Measured properties

[lab-measured] Er2WO6 (monoclinic): unit cell = a = 5.49 Å, b = 15.95 Å, c = 5.03 Å